As measured, Cs (at 413 nm) is found to have a reflectance of 12.7 %.
As measured, FeIn2S4 (at 658 nm, indite) is found to have a reflectance of 26.8 %.
Ag3SbS3 (at 370 nm, pyrargyrite, mean over grains, unpolarised light) was studied experimentally, and its reflectance equals 34.4 %.
As measured, Cu (at 589.3 nm, 293 K) is found to have a reflectance of 74.1 %.
As measured, ZnS (at 45000 nm, constant beyond this wavelength) is found to have a reflectance of 23 %.
As measured, WC (at 589 nm) is found to have a reflectance of 43.9 %.
Be (at 500 nm, polished, near-normal incidence) was studied experimentally, and its reflectance equals 46 %.
As measured, NiSe (at 640 nm, mäkinenite, R2, polished section) is found to have a reflectance of 51.9 %.
As measured, Ag (film, at 700 nm) is found to have a reflectance of 99 %.
Fe (at 500 nm, polished) was studied experimentally, and its reflectance equals 55 %.
As measured, Cr (at 8860 nm) is found to have a reflectance of 93.6 %.
MgAl2O4 (Fd-3m, at 589 nm, spinel) was studied experimentally, and its reflectance equals 6.8 %.
Sb2S3 (Pnma, at 580 nm, stibnite, R1, lower of the two polarised reflectances) was studied experimentally, and its reflectance equals 31.2 %.
As measured, CuFeS2 (I-42d, chalcopyrite) is found to have a reflectance of 44 %.
As measured, Hg3CrO4S2 (P21/c, at 470 nm, edoylerite, higher of two polarisations) is found to have a reflectance of 19 %.
As measured, Ta (at 193 nm) is found to have a reflectance of 50.2 %.